Laboratory data

According to lab measurements, CaCl2(H2O)4 (298 K) has a formation enthalpy of -480.2 kcal/mol.
According to lab measurements, Cs3TiBr6 has a formation enthalpy of -463.1 kcal/mol.
In the laboratory, PtBr4 (298 K) shows a formation enthalpy of -37.4 kcal/mol.
According to lab measurements, NaH (Fm-3m, rock-salt) has a formation enthalpy of -14 kcal/mol.
According to lab measurements, Cr4C (298 K) has a formation enthalpy of -16.378 kcal/mol.
According to lab measurements, CeOCl (298 K) has a formation enthalpy of -239 kcal/mol.
According to lab measurements, Na2MoO4 (298 K) has a formation enthalpy of -364 kcal/mol.
In the laboratory, PbI2 (CdI2 type, 298 K) shows a formation enthalpy of -41.85 kcal/mol.
In the laboratory, CrN (Fm-3m, NaCl type, 298 K) shows a formation enthalpy of -28.3 kcal/mol.
According to lab measurements, ZrSi2 (298 K) has a formation enthalpy of -38 kcal/mol.
In the laboratory, GeO2 (precipitated, 298 K) shows a formation enthalpy of -141 kcal/mol.
In the laboratory, RuO2 (298 K) shows a formation enthalpy of -72 kcal/mol.
According to lab measurements, Mg2SiO4 (298 K) has a formation enthalpy of -512.6 kcal/mol.
According to lab measurements, V2O5 (298 K) has a formation enthalpy of -373 kcal/mol.
According to lab measurements, CdBr2(NH3)2 (298 K) has a formation enthalpy of -131.5 kcal/mol.
In the laboratory, Be2B (298 K) shows a formation enthalpy of -16.7 kcal/mol.